{"formula": "Bi0.94Pb0.06CuSeO (polycrystal, total, nominal composition, 873 K)", "source": "lab-measured", "thermal conductivity [W/(m K)]": 0.5}
{"formula": "SiC (typical value)", "source": "lab-measured", "thermal conductivity [W/(m K)]": 195}
{"formula": "CdGeAs2 (I-42d, chalcopyrite)", "source": "lab-measured", "thermal conductivity [W/(m K)]": 6.7}
{"formula": "BeO (undoped, 298 K)", "source": "lab-measured", "thermal conductivity [W/(m K)]": 370}
{"formula": "Pd (Fm-3m, fcc, 273 K)", "source": "lab-measured", "thermal conductivity [W/(m K)]": 75.1}
{"formula": "Al (400 K)", "source": "lab-measured", "thermal conductivity [W/(m K)]": 241}
{"formula": "Mg", "source": "lab-measured", "thermal conductivity [W/(m K)]": 149}
{"formula": "Bi1.5Sb0.5Te3 (lattice part, p-type, in the basal plane, 298 K)", "source": "lab-measured", "thermal conductivity [W/(m K)]": 0.79}
{"formula": "Cu (1273 K)", "source": "lab-measured", "thermal conductivity [W/(m K)]": 336}
{"formula": "SiO2 (α-quartz, in the basal plane, 223 K)", "source": "lab-measured", "thermal conductivity [W/(m K)]": 8.58}
{"formula": "ZrP2O7 (ceramic, about 96% dense, pressureless sintered, 1473 K)", "source": "lab-measured", "thermal conductivity [W/(m K)]": 0.75}
{"formula": "C (graphite, pyrolytic, along c, 600 K)", "source": "lab-measured", "thermal conductivity [W/(m K)]": 2.68}
{"formula": "Be", "source": "lab-measured", "thermal conductivity [W/(m K)]": 193}
{"formula": "NbC (fcc)", "source": "lab-measured", "thermal conductivity [W/(m K)]": 14.24}
{"formula": "Dy3Al5O12 (Ia-3d, garnet, 300 K)", "source": "lab-measured", "thermal conductivity [W/(m K)]": 6.1}
{"formula": "CoSb3 (skutterudite, 300 K)", "source": "lab-measured", "thermal conductivity [W/(m K)]": 5}
{"formula": "Pb (99+% purity, 293 K)", "source": "lab-measured", "thermal conductivity [W/(m K)]": 33}
{"formula": "Fe3Al2Si3O12 (polycrystal, garnet (almandine), 298 K)", "source": "lab-measured", "thermal conductivity [W/(m K)]": 3.31}
{"formula": "Si3N4 (ceramic, sintered, 293 K)", "source": "lab-measured", "thermal conductivity [W/(m K)]": 30}
{"formula": "PbTe (polycrystal, n-type, nanograined, ball-milled and spark plasma sintered, 298 K)", "source": "lab-measured", "thermal conductivity [W/(m K)]": 4}
{"formula": "LiCaAlF6 (P-31c, along c)", "source": "lab-measured", "thermal conductivity [W/(m K)]": 5.1}
{"formula": "CoSi2 (polycrystal, approximate, 80 K)", "source": "lab-measured", "thermal conductivity [W/(m K)]": 72}
{"formula": "Au (approximate rounded value, 1300 K)", "source": "lab-measured", "thermal conductivity [W/(m K)]": 250}
{"formula": "Er3Ga5O12 (Ia-3d, garnet, 300 K)", "source": "lab-measured", "thermal conductivity [W/(m K)]": 7}